Reported measurements

By experiment, one obtains for CaTi0.7Al0.15Nb0.15O3 (ceramic, at microwave frequency) a static permittivity of 68.
By experiment, one obtains for MgO (Fm-3m, halite) a static permittivity of 9.7.
By experiment, one obtains for Si (microwave substrate) a static permittivity of 12.
By experiment, one obtains for AgNb0.25Ta0.75O3 (ceramic, at 2.6 GHz) a static permittivity of 295.
By experiment, one obtains for BaMgF4 (eps33, listed in unclamped column, along c) a static permittivity of 8.4.
By experiment, one obtains for Bi12TiO20 (at 1 kHz) a static permittivity of 47.
Measurements on NaCl (ceramic, microwave frequency, cold sintered) yield a static permittivity of 5.2.
By experiment, one obtains for CaTi0.4Mg0.2Nb0.4O3 (ceramic, at microwave frequency) a static permittivity of 48.
By experiment, one obtains for PbZr0.52Ti0.48O3 (film, at 1 MHz, sol-gel film on platinized Si) a static permittivity of 970.
Measurements on BaLa2Ti4O12 (ceramic, tungsten bronze type, microwave frequency) yield a static permittivity of 109.
Measurements on Pb0.45Ca0.55Fe0.5Nb0.5O3 (ceramic, perovskite, at microwave frequencies) yield a static permittivity of 93.
By experiment, one obtains for SiO2 (quartz, approximate) a static permittivity of 4.5.